Experiment gives BaFe10.8Co0.6Zr0.6O19 (powder, M-type hexaferrite, treated at 975 C) a Curie temperature of 315 °C.
Experiments find that Ba2Ni2Fe12O22 (Y-type) has a Curie temperature of 390 °C.
Experiment gives BaFe12O19 (ceramic, sintered) a Curie temperature of 450 °C.
Experiments find that Y1.6Ca1.4Fe3.9V0.7In0.4O12 (Ia-3d, ceramic, garnet) has a Curie temperature of 190 °C.
Experiments find that Y3Al1.35Fe3.65O12 (garnet) has a Curie temperature of 136 °C.
Experiment gives Mn3AlC (perovskite, varies with Mn/Al ratio) a Curie temperature of 15 °C.
Experiments find that Tm3Fe5O12 (Ia-3d, garnet) has a Curie temperature of 290 °C.
Experiment gives Cr2Te3 (NiAs type (B8) with vacant Cr sites) a Curie temperature of -80 °C.
Experiments find that Fe0.879Si0.121 (6.5 wt% Si) has a Curie temperature of 690 °C.
Experiment gives Y2.3Ce0.7Fe4.2Al0.8O12 (film, garnet, approximate value, film on SiO2-coated GGG) a Curie temperature of 180 °C.
Experiments find that Mn0.45Ni0.10Al0.45 (Pm-3m, kappa phase (CsCl type)) has a Curie temperature of 197 °C.
Experiment gives Ba2Zn2Fe12O22 a Curie temperature of 127 °C.
Experiments find that Y2.6Ca0.4Fe4.2V0.2In0.6O12 (Ia-3d, ceramic, garnet) has a Curie temperature of 117 °C.
Experiments find that Sr2CrMoO6 (ordered perovskite) has a Curie temperature of 200 °C.
Experiments find that BaZnFe17O27 has a Curie temperature of 430 °C.
Experiments find that Ni0.732Fe0.118Cu0.131Mo0.019 (γ, 72 wt% Ni, 14 wt% Cu, 3 wt% Mo alloy) has a Curie temperature of 290 °C.